{"formula": "MnS (alabandite, 298 K)", "source": "experimental", "formation enthalpy [kJ/mol]": -213.4}
{"formula": "MgPr", "source": "experimental", "formation enthalpy [kJ/mol]": -34.3}
{"formula": "BeSeO4(H2O)2 (298.15 K)", "source": "experimental", "formation enthalpy [kJ/mol]": -1507.5}
{"formula": "BaI2 (293 K)", "source": "experimental", "formation enthalpy [kJ/mol]": -610}
{"formula": "Si3N4 (P31c, α)", "source": "experimental", "formation enthalpy [kJ/mol]": -850.9}
{"formula": "In2Se3 (298 K)", "source": "experimental", "formation enthalpy [kJ/mol]": -345.6}
{"formula": "AgF2 (298 K)", "source": "experimental", "formation enthalpy [kJ/mol]": -360}
{"formula": "ZnS (P63mc, wurtzite, 298 K)", "source": "experimental", "formation enthalpy [kJ/mol]": -189.6}
{"formula": "Ca3Fe2Si3O12 (Ia-3d, andradite, 298 K)", "source": "experimental", "formation enthalpy [kJ/mol]": -5771}
{"formula": "LiCl (Fm-3m, rock-salt, 298 K)", "source": "experimental", "formation enthalpy [kJ/mol]": -408.6}
{"formula": "K2SO4 (298 K)", "source": "experimental", "formation enthalpy [kJ/mol]": -1434}
{"formula": "PbF2 (alpha, 298.15 K)", "source": "experimental", "formation enthalpy [kJ/mol]": -676.97}
{"formula": "GeS2 (298 K)", "source": "experimental", "formation enthalpy [kJ/mol]": -125.4}
{"formula": "AmOBr (298 K)", "source": "experimental", "formation enthalpy [kJ/mol]": -887}
{"formula": "WO3 (298 K)", "source": "experimental", "formation enthalpy [kJ/mol]": -838.6}
{"formula": "Th3N4 (298 K)", "source": "experimental", "formation enthalpy [kJ/mol]": -1300}
{"formula": "CeN (298 K)", "source": "experimental", "formation enthalpy [kJ/mol]": -326.6}
{"formula": "AgCl (298 K)", "source": "experimental", "formation enthalpy [kJ/mol]": -126.8}
{"formula": "Na2SiO3 (amorphous)", "source": "experimental", "formation enthalpy [kJ/mol]": -1507}
{"formula": "Mg3N2", "source": "experimental", "formation enthalpy [kJ/mol]": -500.3}
{"formula": "LiNO3 (trigonal, 298 K)", "source": "experimental", "formation enthalpy [kJ/mol]": -482.3}
{"formula": "BeF2 (α, 298 K)", "source": "experimental", "formation enthalpy [kJ/mol]": -1027}
{"formula": "ZnCl2 (298.15 K)", "source": "experimental", "formation enthalpy [kJ/mol]": -415.05}
{"formula": "Cu8GeS6 (α, 298 K)", "source": "experimental", "formation enthalpy [kJ/mol]": -425.9}